## Fe (Fm-3m, γ (fcc), coherent precipitates in Cu matrix)
Measured results
magnetic order: antiferromagnetic